## Mo (film, relative to Ag standard at 4.33 eV)
Experimental results
work function: 4.2 eV

## Cu (film, polycrystalline film)
Experimental results
work function: 4.5 eV

## W (average, hot cathode)
Experimental results
work function: 4.5 eV

## Ni
Experimental results
work function: 5.3 eV

## LaB6 (ceramic, high purity, stoichiometric, nonporous sintered, thermionic)
Experimental results
work function: 2.8 eV

## Cu3BiS3 (cleaned surface, slight bismuth oxide remnant)
Experimental results
work function: 4.8 eV

## Th (Richardson work function from emission slope)
Experimental results
work function: 3.4 eV

## Pd (clean surface in vacuum)
Experimental results
work function: 5.1 eV

## Al
Experimental results
work function: 4.2 eV

## TiO2
Experimental results
work function: 4.1 eV

## Pd (polycrystal)
Experimental results
work function: 5.6 eV

## Al ((100) face)
Experimental results
work function: 4.3 eV

## Mo
Experimental results
work function: 4.3 eV

## U (tetragonal, 938 to 1043 K)
Experimental results
work function: 3.5 eV

## Mo ((116) face)
Experimental results
work function: 4.2 eV

## Y (thermionic)
Experimental results
work function: 3.1 eV

## Al (approximate mid-value of reported values)
Experimental results
work function: 4.2 eV

## Mn
Experimental results
work function: 3.9 eV

## Cu (film, transistor contact metal)
Experimental results
work function: 4.7 eV

## Cu (film, polycrystalline porous film as deposited on glass at 196 K, unannealed, 196 K)
Experimental results
work function: 4.5 eV

## Ta (polycrystal, from Richardson plot)
Experimental results
work function: 4.2 eV

## W ((111) face)
Experimental results
work function: 4.3 eV

## Ti
Experimental results
work function: 4 eV

## Pd
Experimental results
work function: 5.1 eV

## Re ((1010) face)
Experimental results
work function: 5.2 eV

## Cu2O (film, as-deposited on Si)
Experimental results
work function: 4.7 eV

## Re (approximate value)
Experimental results
work function: 5 eV

## Nb (Im-3m, (100) face, bcc)
Experimental results
work function: 4 eV

## LaB6 (approximate value for thermionic electron gun filament)
Experimental results
work function: 2.7 eV

## W (in vacuum)
Experimental results
work function: 4.6 eV

## Ru (P63/mmc, polycrystal, hcp)
Experimental results
work function: 4.7 eV

## Ir (Fm-3m, fcc, 298 K)
Experimental results
work function: 5.3 eV